Values from experiment

Q: What resistivity has been measured for Co (1373 K)?
A: 86.7 μΩ cm.

Q: What resistivity has been measured for TaGe2 (77 K)?
A: 13 μΩ cm.

Q: What resistivity has been measured for Al (293 K)?
A: 2.5 μΩ cm.

Q: What resistivity has been measured for Cu (conductivity, 300 K)?
A: 2 μΩ cm.